By experiment, one obtains for Cu (fcc, 298 K) a standard entropy of 33.1 J/(mol K).